Values from experiment

When W0.951Re0.049 (polycrystal, bcc, as wrought, 293 K) is measured, the Young's modulus is 411 GPa.
Researchers measured Al2O3 (R-3c, sapphire, along 45 deg to c) and found that its Young's modulus is 352 GPa.